Measured properties

According to lab measurements, Pd2Si (at 1549.8 nm, hexagonal, in the basal plane) has an extinction coefficient of 5.141.
In the laboratory, Ag (at 160 nm, 298 K) shows an extinction coefficient of 0.83.
According to lab measurements, Bi (at 589 nm) has an extinction coefficient of 2.8.
In the laboratory, In0.53Ga0.47As (film, at 546.1 nm) shows an extinction coefficient of 0.718.
In the laboratory, BeO (ceramic, at 2.5e+06 nm) shows an extinction coefficient of 0.001.
In the laboratory, Ba (at 589 nm) shows an extinction coefficient of 2.
In the laboratory, Cu0.5Co0.5Fe2O4 (ceramic, averaged over 0.2 to 1 THz, copper-rich regions between grains) shows an extinction coefficient of 0.06.
According to lab measurements, SiO2 (amorphous, at 5000 nm) has an extinction coefficient of 0.00398.
According to lab measurements, InSb (at 700 nm) has an extinction coefficient of 1.2.
According to lab measurements, Fe (film, at 1500 nm, indicative, varies with preparation) has an extinction coefficient of 5.471.
According to lab measurements, Mn (at 588 nm) has an extinction coefficient of 3.753.
In the laboratory, W (at 476.9 nm) shows an extinction coefficient of 2.62.
According to lab measurements, W (at 10000 nm, 300 K) has an extinction coefficient of 48.4.
In the laboratory, Tb (at 633 nm) shows an extinction coefficient of 2.46.
According to lab measurements, AlN (film, at 300 nm) has an extinction coefficient of 0.018.
According to lab measurements, Sb (at 600 nm, in the basal plane) has an extinction coefficient of 3.795.